Laboratory data

Sr2Bi4Ti5O18 (ceramic, ordinarily fired, nonoriented, 298 K) was studied experimentally, and its static permittivity equals 296.

Ba4.5Nd9Ti18O54 (ceramic, near 3 GHz) was studied experimentally, and its static permittivity equals 88.